Measurements on Fe2SiO4 (Pnma, fayalite, 1073 K) yield a volume thermal expansion coefficient of 31 10⁻⁶/K.
By experiment, one obtains for LiAlSi2O6 (spodumene, 297 to 1033 K) a volume thermal expansion coefficient of 22.2 10⁻⁶/K.
Measurements on SiO2 (quartz, 473 K) yield a volume thermal expansion coefficient of 43.3 10⁻⁶/K.
By experiment, one obtains for SiO2 (amorphous, fused silica, 500 K) a volume thermal expansion coefficient of 1.8 10⁻⁶/K.
Measurements on SiO2 (quartz) yield a volume thermal expansion coefficient of 42 10⁻⁶/K.
By experiment, one obtains for RbBr a volume thermal expansion coefficient of 114 10⁻⁶/K.
Measurements on CuBr (mean over range, 293 to 423 K) yield a volume thermal expansion coefficient of 56 10⁻⁶/K.
Measurements on Al0.2Zr0.9Mg0.9W3O12 (powder, orthorhombic, after release of crystal water, 403 to 923 K) yield a volume thermal expansion coefficient of -0.175 10⁻⁶/K.